Se (hexagonal) | measured | unit cell a = 4.35 Å, c = 4.95 Å
Sr4Ta4O14 | measured | unit cell a = 3.94 Å, b = 27.15 Å, c = 5.69 Å
Ga2Mo2.85Si4.15 (P6222, powder, CrSi2 type) | measured | unit cell a = 4.71 Å, c = 6.54 Å
PbSnS2 (teallite) | measured | unit cell a = 4.26 Å, b = 11.45 Å, c = 4.1 Å
CoO (Fm-3m, rock salt) | measured | unit cell a = 4.28 Å
Zn0.95Cd0.05O (P63mc, wurtzite (B4)) | measured | unit cell a = 3.26 Å, c = 5.23 Å
PbRb2P4O12 (I-4) | measured | unit cell a = 7.57 Å, c = 10.36 Å
V2O3 (R-3c, karelianite) | measured | unit cell a = 4.99 Å, c = 13.98 Å
Fe0.2Mg0.8O (Fm-3m, rock-salt, Fe3+ 0.004 per formula unit) | measured | unit cell a = 4.24 Å
Eu0.65Sr0.35Mn0.7Fe0.3O3 (powder, orthorhombic perovskite, Pbnm, 298 K) | measured | unit cell a = 5.42 Å, b = 5.47 Å, c = 7.66 Å
AsSbS3 (getchellite, natural mineral) | measured | unit cell a = 11.85 Å, b = 8.99 Å, c = 10.16 Å
AlPO4 (low-cristobalite) | measured | unit cell a = 7.09 Å, b = 7.09 Å, c = 6.99 Å
Zn(ClO4)2(H2O)6 (H4_11 type) | measured | unit cell a = 15.55 Å, c = 5.21 Å
SrC2 (tetragonal) | measured | unit cell a = 4.11 Å, c = 6.68 Å
Pd3Pb2 (P63/mmc, NiAs type) | measured | unit cell a = 4.48 Å
TiS2 | measured | unit cell a = 3.41 Å, c = 5.69 Å
Ni4B3 (orthorhombic, metal-rich side) | measured | unit cell a = 11.95 Å, b = 2.98 Å, c = 6.57 Å
Fe0.69Si0.31 (Im-3m, bcc (A2), solubility limit of solid solution) | measured | unit cell a = 2.81 Å
NiSn (P63/mmc, NiAs type) | measured | unit cell a = 4.09 Å, c = 5.19 Å
Ni2GaAs (hexagonal) | measured | unit cell c = 5.04 Å
MnO2 (Fd-3m, powder, λ) | measured | unit cell a = 8.03 Å
CeB6 (cubic, CsCl type) | measured | unit cell a = 4.14 Å
K4Sn4(NH3)8 (P63) | measured | unit cell a = 13.12 Å, c = 39.28 Å
Ti2Co (cubic) | measured | unit cell a = 11.28 Å